Measured properties

| compound | activation energy of diffusion [eV], experimental |
|---|---|
| KCl (vacancy-pair contribution only, for Cl) | 2.6 |
| K (self-diffusion, for K) | 0.41 |
| CaF2 (Fm-3m, fluorite type, for Ca, 1260 to 1519 K) | 4.2 |
| Si (recommended average of two published fits, for Co, 1173 to 1373 K) | 0.53 |